Measured properties

formula & method & refractive index \\
\hline
Zn2(AsO4)(OH) (at 589 nm, adamite, natural, Laurium, Greece, least principal value) & experiment & 1.708 \\
TiO2 (I41/amd, at 266 nm, anatase, bulk, along c, 298 K) & experiment & 2.6 \\
Ba4.5Ca4.5Al9Si12O42(SO4)2(OH)5 (P6/mmm, at 589 nm, wenkite, along c) & experiment & 1.589 \\
Mg2PO4F (at 589 nm, wagnerite, single listed index) & experiment & 1.57 \\
LiNbO3 (at 633 nm, 3m, in the basal plane) & experiment & 2.29 \\
GaN (at 400 nm) & experiment & 2.6 \\
Ce (at 578 nm) & experiment & 1.91 \\
LiF (at 1064 nm) & experiment & 1.39 \\
GaAs0.583P0.417 (polycrystal, at 1030 nm, Se- or Te-doped, n~1e18 cm-3, 87 K) & experiment & 3.25 \\
Ge (at 3000 nm) & experiment & 4.0443 \\
CaTiOSiO4 (at 589 nm, titanite, least principal value) & experiment & 1.95 \\
K2Mg(SO4)2(H2O)6 (at 589 nm, picromerite) & experiment & 1.4629 \\
CaMgSiO4 (at 589 nm, monticellite, mean refractive index) & experiment & 1.66 \\
Ca(UO2)2Si6O15(H2O)5 (P2/c, at 589 nm, haiweeite, Haiwee reservoir specimen, greatest principal value) & experiment & 1.578 \\
SrCO3 (Pnma, at 589 nm, strontianite, middle principal value) & experiment & 1.66 \\
Ca(PO3)2 (at 589 nm, least principal value) & experiment & 1.588 \\
Na2Cr2O7(H2O)2 (at 589 nm, greatest principal value, 298 K) & experiment & 1.751 \\
(NH4)2Ca(HPO4)2(H2O)1 (at 589 nm, middle principal value) & experiment & 1.544 \\
RbH2AsO4 (at 656 nm, along c) & experiment & 1.52 \\
Ca1.04Al2.07Si0.93O6 (at 589 nm, clinopyroxene, middle principal value) & experiment & 1.714 \\
Si (infrared window material) & experiment & 3.4 \\
GaP (at 650 nm, 300 K) & experiment & 3.2912 \\
Si (amorphous, film, at 1550 nm) & experiment & 3.6 \\
Na0.85Ca0.15Al1.15Si2.85O8 (at 589 nm, oligoclase, least principal value) & experiment & 1.536 \\
W (at 476.9 nm) & experiment & 3.34 \\
Be3SiO4(OH)2(H2O) (at 589 nm, beryllite, least principal value) & experiment & 1.541 \\
Rb4Ce(SO4)4(H2O)3 (at 589 nm, least principal value) & experiment & 1.555 \\
NaAlSi2O6 (at 589 nm, jadeite, middle principal value) & experiment & 1.654 \\
ZnSe (at 10000 nm) & experiment & 2.405 \\
MgF2 (at 1000 nm) & experiment & 1.363 \\
Ca3Si3O9 (at 589 nm, wollastonite-1T, least principal value) & experiment & 1.619 \\
CoSO4(H2O)7 (at 589 nm, greatest principal value) & experiment & 1.4885 \\